Laboratory data

As measured, FeO (293 K) is found to have a microindentation hardness of 5.3938 GPa.

As measured, TiB2 (load 5 N, 298 K) is found to have a microindentation hardness of 20.8 GPa.

As measured, Al2O3 (R-3c, ceramic, α, 298 K) is found to have a microindentation hardness of 18 GPa.

As measured, AlN is found to have a microindentation hardness of 11.1 GPa.

Pd3B (298 K) was studied experimentally, and its microindentation hardness equals 4.6 GPa.

As measured, NbC (Berkovich indenter, 2 N load) is found to have a microindentation hardness of 29.45 GPa.

As measured, Al2O3 (R-3c, corundum, synthetic, indenter axis parallel to crystal main axis, load 0.98 N, along c) is found to have a microindentation hardness of 19.026 GPa.

As measured, Cu (film, electroplated, smallest grain size) is found to have a microindentation hardness of 1.5 GPa.